Reported measurements

- K2CeCl5 (orthorhombic): unit cell (lab-measured) a = 8.022 Å, b = 8.815 Å, c = 12.717 Å
- Pb5(PO4)3F (apatite): unit cell (lab-measured) a = 9.777 Å